Values from experiment

CaMnO3 (perovskite, approximate, G-type order) was studied experimentally, and its Néel temperature equals 125 K.
PrBa2Cu2NbO8 (powder, Pr sublattice ordering, for Pr) was studied experimentally, and its Néel temperature equals 12.65 K.
CuV2O6 (α) was studied experimentally, and its Néel temperature equals 22.4 K.
NaFeF3 (G-type) was studied experimentally, and its Néel temperature equals 90 K.
As measured, CeMg3 (Fm-3m, DO3 type) is found to have a Néel temperature of 4.1 K.
As measured, La0.45Sr0.55MnO3 (film, tetragonal perovskite, 100 nm epitaxial film strained on SrTiO3 (001)) is found to have a Néel temperature of 230 K.
As measured, CrF2 (distorted rutile, monoclinic) is found to have a Néel temperature of 53 K.
As measured, CaV2O4 (powder, Ca content 1.00, at 1 T) is found to have a Néel temperature of 78 K.
Nd (P63/mmc, double hexagonal close packed) was studied experimentally, and its Néel temperature equals 19.9 K.
CeMo6Se8 (approximate; magnetic ordering, probably antiferromagnetic) was studied experimentally, and its Néel temperature equals 0.4 K.
As measured, UPt2Sn (P63/mmc, ZrPt2Al type) is found to have a Néel temperature of 60 K.
As measured, NiCrO4 is found to have a Néel temperature of 23 K.
Ho (incommensurate order; conical ferromagnetic at lower temperature) was studied experimentally, and its Néel temperature equals 132 K.
LuFeO3 (Pnma, orthorhombic) was studied experimentally, and its Néel temperature equals 620 K.
SrYb2O4 was studied experimentally, and its Néel temperature equals 0.92 K.
CeNi8CuGe4 (approximate) was studied experimentally, and its Néel temperature equals 0.2 K.